Experimental results

compound, source, core-level binding energy [eV]
"RbF (4p, for Rb)", experimental, 14.7
"Cu2ZnSnS4 (2p3/2, for S)", experimental, 161.5
"HfC (1s, relative to Fermi level, for C)", experimental, 281
"Al (Al 2p, for Al)", experimental, 72.7
"Pt (4f, for Pt)", experimental, 70.7
"TiN (2p3/2, for Ti)", experimental, 455.8
"Pd (3d5/2, bulk component, Zn/Pd, annealed at 540 K, for Pd)", experimental, 335.43
"Sm (4p1/2, for Sm)", experimental, 267
"Yb2(SO4)3(H2O)8 (4f, ionization energy from vacuum level, higher-energy peak, for Yb)", experimental, 18.4
"Pd0.7Ag0.3 (3d3/2, for Pd)", experimental, 340.1
"Y (3d5/2, for Y)", experimental, 155.9
"Sn (3p3/2, for Sn)", experimental, 714.8